Experimental results

In the laboratory, Eu0.65Gd0.35Se (1e+21 carriers per cm³) shows a Curie temperature of 27 K.

According to lab measurements, Tb0.6Gd0.4Al2 (in a field of 19 kOe) has a Curie temperature of 133 K.

In the laboratory, FeCr2S4 (Fd-3m, spinel) shows a Curie temperature of 177 K.

In the laboratory, Fe3O4 (ferrimagnetic ordering) shows a Curie temperature of 860 K.

In the laboratory, YCo3 shows a Curie temperature of 301 K.

In the laboratory, Fe75P15C10 (amorphous) shows a Curie temperature of 596.5 K.

In the laboratory, LuFe2 shows a Curie temperature of 562 K.

In the laboratory, ErMn2Si2 (low-temperature ferromagnetic phase; antiferromagnetic above this) shows a Curie temperature of 10 K.

According to lab measurements, ThFe3 (R-3m, PuNi3 type) has a Curie temperature of 425 K.

According to lab measurements, NiFe2O4 (Fd-3m, ceramic, spinel, slowly cooled (annealed)) has a Curie temperature of 848 K.

According to lab measurements, FeGe (P213, film, B20, helimagnetic ordering, strained 200 nm film on MgO(001), high-Tc growth series) has a Curie temperature of 310 K.

In the laboratory, ErFe4B (P6/mmm, CeCo4B type) shows a Curie temperature of 620 K.